Researchers measured Np (α, orthorhombic) and found that its density is 20.48 g/cm³.

Researchers measured Si3N4 (ceramic, hot-pressed, purity above 95%) and found that its density is 3.2 g/cm³.

Researchers measured Al6Si2O13 (Pbam, mullite, calculated from unit cell) and found that its density is 3.17 g/cm³.

When TlCl3 (monoclinic) is measured, the density is 4.7 g/cm³.

Researchers measured B4C (theoretical density, 21.7 wt% C) and found that its density is 2.52 g/cm³.

When NiSnZr (F-43m, powder, MgAgAs type, X-ray density) is measured, the density is 7.81 g/cm³.

Researchers measured Si3N4 (P31c, α, observed density, may contain some oxygen) and found that its density is 3.16 g/cm³.

When Cr (given as specific gravity, 293 K) is measured, the density is 7.2 g/cm³.